Eg(Ag3SI (β)) = 1.11 eV. For LuI3, Eg = 4.2 eV.